Laboratory data

Experiment gives ZrO2 (tetragonal, theoretical density) a density of 6.1 g/cm³.
Experiment gives Be (α, hexagonal) a density of 1.84 g/cm³.